Reported measurements

formula & method & shear modulus [GPa] \\
\hline
Co (average of experimental values, 298 K) & experiment & 72.98 \\